Reported measurements

## MgSiO3 (enstatite, 298.15 K)
Experimental results
standard entropy: 66 J/(mol K)

## CaTiO3 (P21/m, perovskite, monoclinic cell, 298 K)
Experimental results
standard entropy: 94 J/(mol K)

## CaFeSi2O6 (clinohedenbergite, assessed, adjusted to phase-equilibrium data, 298 K)
Experimental results
standard entropy: 170 J/(mol K)

## HgCl2 (298 K)
Experimental results
standard entropy: 145 J/(mol K)

## CsHF2 (298 K)
Experimental results
standard entropy: 135 J/(mol K)

## MgCl2 (298 K)
Experimental results
standard entropy: 90 J/(mol K)

## Hg2Cl2 (298 K)
Experimental results
standard entropy: 192 J/(mol K)

## Fe0.945O (298 K)
Experimental results
standard entropy: 60 J/(mol K)

## S (orthorhombic, 298 K)
Experimental results
standard entropy: 32 J/(mol K)

## Fe3O4 (298 K)
Experimental results
standard entropy: 146 J/(mol K)

## SnO (tetragonal, 298.15 K)
Experimental results
standard entropy: 57 J/(mol K)

## KAl2(PO4)2(OH)(H2O)2 (minyulite, 298 K)
Experimental results
standard entropy: 295 J/(mol K)